Reported measurements

Researchers measured Pu (δ, interdiffusion, 2.5-6.5 at.% Ga, for Ga, 673 to 807 K) and found that its activation energy of diffusion is 138 kJ/mol.

When Al0.885Zn0.115 (polycrystal, for Al, 613 to 733 K) is measured, the activation energy of diffusion is 117 kJ/mol.

Researchers measured SiO2 (β quartz, 18O exchange with O2 at 2.1 MPa, normal and parallel to c, for O, 1143 to 1453 K) and found that its activation energy of diffusion is 195 kJ/mol.

When Nb (Im-3m, bcc, for Nb, 1354 to 2690 K) is measured, the activation energy of diffusion is 396 kJ/mol.

Researchers measured Ti0.926Co0.074 (polycrystal, for Ti, 1076 to 1484 K) and found that its activation energy of diffusion is 163 kJ/mol.

Researchers measured Fe (Fm-3m, γ (fcc), for O) and found that its activation energy of diffusion is 169 kJ/mol.

When Cu (for Cr, 1073 to 1343 K) is measured, the activation energy of diffusion is 224 kJ/mol.

Researchers measured Ag0.9825Cu0.0175 (for Ag, 1023 to 1123 K) and found that its activation energy of diffusion is 188 kJ/mol.

When Fe0.568Cr0.432 (for Fe, 1273 to 1473 K) is measured, the activation energy of diffusion is 265 kJ/mol.

Researchers measured CeO1.80 (Fm-3m, fluorite, for O) and found that its activation energy of diffusion is 15 kJ/mol.

When Th (polycrystal, α, for Co, 1238 to 1558 K) is measured, the activation energy of diffusion is 55 kJ/mol.

Researchers measured Cu (for Sb, 873 to 1273 K) and found that its activation energy of diffusion is 176 kJ/mol.

Researchers measured Au (protium, absence of trapping, for H) and found that its activation energy of diffusion is 24 kJ/mol.

Researchers measured KCl (for Tl, 730 to 1000 K) and found that its activation energy of diffusion is 126 kJ/mol.

When Fe (for C) is measured, the activation energy of diffusion is 80 kJ/mol.

When Fe (α, interdiffusion, 1.1 to 1.2 at% Mo, for Mo, 1203 to 1533 K) is measured, the activation energy of diffusion is 241 kJ/mol.

Researchers measured Co0.891Ni0.109 (for Co, 1417 to 1570 K) and found that its activation energy of diffusion is 266 kJ/mol.

When CaCO3 (R-3c, calcite, in 100 MPa CO2, for O, along c, 873 to 1073 K) is measured, the activation energy of diffusion is 242 kJ/mol.

When Yb (β, for Yb, 995 to 1086 K) is measured, the activation energy of diffusion is 121 kJ/mol.

When Co0.995Ni0.005 (polycrystal, contains 0.1-0.2 Mg, for Co) is measured, the activation energy of diffusion is 288 kJ/mol.

Researchers measured Ni (interdiffusion, 0 to 0.17 at% Al, for Al, 1073 to 1243 K) and found that its activation energy of diffusion is 250 kJ/mol.

When Mg (chemical diffusion, dilute solute, for Be, 773 to 873 K) is measured, the activation energy of diffusion is 157 kJ/mol.

Researchers measured Fe (polycrystal, for Pt, 1053 to 1693 K) and found that its activation energy of diffusion is 296 kJ/mol.

Researchers measured Fe (γ, for Ni) and found that its activation energy of diffusion is 282 kJ/mol.